Laboratory data

Pb (fcc) | measured | superconducting temperature 7.3 K
Al (EPT-76 assigned reference temperature) | measured | superconducting temperature 1.2 K
BaPb0.75Sb0.25O3 | measured | superconducting temperature 3.5 K
HgCaBa2Cu2O6 (nominal oxygen content, optimum Tc) | measured | superconducting temperature 127 K